## SiO2 (quartz, microwave or radio frequency, along c)
Lab-measured results
static permittivity: 4.65

## SiO2 (quartz, free (unclamped), along a)
Lab-measured results
static permittivity: 4.5

## PbZr0.53Ti0.47O3 (ceramic, bulk ceramic)
Lab-measured results
static permittivity: 750

## BaMgF4 (at 100 MHz, along c, 298 K)
Lab-measured results
static permittivity: 8

## BaTiO3 (ceramic, maximum against grain size, at 800 nm grains)
Lab-measured results
static permittivity: 5000

## MnWO4 (component 22, at 5 to 500 kHz, 298 K)
Lab-measured results
static permittivity: 14.3

## Li0.5Sm0.5TiO3 (ceramic, at microwave frequencies)
Lab-measured results
static permittivity: 52

## BaSO4 (along b)
Lab-measured results
static permittivity: 12.25

## BN (cubic)
Lab-measured results
static permittivity: 6.5

## HgSb4S8 (livingstonite, at 10 GHz, along c, 295 K)
Lab-measured results
static permittivity: 105

## SiC (α, 6H)
Lab-measured results
static permittivity: 10.2

## ZnO (carriers below 1e16 cm-3, 298 K)
Lab-measured results
static permittivity: 8.15